Some typical values of the gap are 1.04 eV for Cu2Ga4Te7 and 2.2 eV for zinc gallium selenide (ZnGa2Se4).